| formula | unit cell, experimental |
|---|---|
| K3Rh(NO2)6 (J2_1 or related) | a = 10.65 Å |
| GaO(OH) (α, diaspore type) | a = 4.516 Å, b = 9.779 Å, c = 2.966 Å |
| Al(OH)3 (bayerite, monoclinic cell) | a = 5.06 Å, b = 8.67 Å, c = 4.71 Å |
| Pb0.92Bi0.16S1.16 (PbS solid solution, quenched from 780 C) | a = 5.907 Å |
| Ca4Al8Si28O72(H2O)28 (stellerite, natural, orthorhombic, Ca4.01Na0.22Al8.11Si27.83) | a = 13.583 Å, b = 18.237 Å, c = 17.845 Å |
| (Na2O)1.93(Al2O3)11 (P63/mmc, beta alumina, undoped, excess Na compensated by interstitials) | c = 22.38 Å |
| Cu2CdSiSe4 (orthorhombic, low-temperature modification) | c = 6.539 Å |
| (NH4)2MoO3F2 (orthorhombic) | a = 6.361 Å, b = 7.488 Å, c = 11.103 Å |